Experimental results

Experiments find that Y1.8Eu0.2Gd0.5Tb0.5Al0.6Fe4.4O12 (Ia-3d, garnet, flux-grown) has a saturation magnetisation of 0.045 T.
Experiment gives PbFe12O19 (P63/mmc, magnetoplumbite (M-type), 298 K) a saturation magnetisation of 0.402 T.
Experiment gives BaMn2Fe16O27 (W-type hexagonal ferrite, 293 K) a saturation magnetisation of 0.39 T.
Experiment gives Mg0.475Cr0.4Fe0.65O2.05 (nominal composition 47.5MgO-20Cr2O3-32.5Fe2O3 mol%) a saturation magnetisation of 0.0381 T.
Experiment gives MnFe2O4 (298 K) a saturation magnetisation of 0.503 T.
Experiments find that CoFe2O4 (spinel, 300 K) has a saturation magnetisation of 0.5 T.
Experiments find that Ni0.8Zn0.2Fe2O4 (ceramic, commercial ferrite, may contain minor other components) has a saturation magnetisation of 0.39 T.
Experiment gives Y3Fe5O12 (ceramic, garnet, commercial ceramic, slight porosity, rated value, 298 K) a saturation magnetisation of 0.1821 T.